Laboratory data

formula, source, diffusion prefactor D0 [cm²/s]
"Ge (for As, 973 to 1063 K)", measured, 10.3
"Al (dilute, for He, 723 to 873 K)", measured, 3
"KCl (converted from measured mobility by Einstein relation, for Cu)", measured, 55
"Fe0.967Cr0.033 (for Fe, 953 to 1093 K)", measured, 4
"InAs (for P, 923 to 1173 K)", measured, 126
"Fe0.9968Mo0.0032 (polycrystal, paramagnetic, for Fe, 953 to 1173 K)", measured, 15.5
"Ni0.9924Nb0.0076 (for Ni, 1303 to 1503 K)", measured, 0.12
"Fe (α, for N)", measured, 0.003
"Ag (for Ni, 1022 to 1223 K)", measured, 21.9
"Ti (Im-3m, bcc, commercial Ti, purity 99.7%, for Ni, 1207 to 1508 K)", measured, 0.0092
"Pb (1 at% Cd, for Cd, 440 to 525 K)", measured, 0.00183
"Fe (polycrystal, γ, for P, 1223 to 1473 K)", measured, 0.01